Values from experiment

[measured] Pd40Cu30Ni10P20 (amorphous, structurally relaxed melt-spun ribbon): density = 9.337 g/cm³
[measured] Na4P2O7(H2O)10 (288 to 298 K): density = 1.82 g/cm³
[measured] B4C (ceramic, typical specific gravity): density = 2.5 g/cm³
[measured] Cs2Hg6S7 (P42nm, tetragonal): density = 6.94 g/cm³
[measured] CuAl6(PO4)4(OH)8(H2O)5 (turquoise, specific gravity): density = 2.84 g/cm³
[measured] Pd(CN)2(NH3)2 (P21/c, cis, monoclinic, calculated from X-ray cell): density = 2.34 g/cm³
[measured] Na3Mn(PO4)(CO3) (sidorenkite, calculated from X-ray cell): density = 2.98 g/cm³
[measured] Ni2SiO4 (Fd-3m, spinel, 298 K): density = 5.351 g/cm³
[measured] Ti (hex): density = 4.51 g/cm³
[measured] W (initial density of shock-compression samples): density = 19.22 g/cm³
[measured] Cu (electrolytic tough pitch, commercial purity, 298 K): density = 8.89 g/cm³
[measured] Ca2B5O8(OH)2Cl (Cc, hilgardite): density = 2.71 g/cm³